Li2CdGeS4
Band gap: 3.15 eV

BGGSe (BaGa2GeSe6)
Band gap: 2.22 eV

Sr2MnGe2OS6
Band gap: 3.2 eV

Pb2GeS4
Band gap: 2.29 eV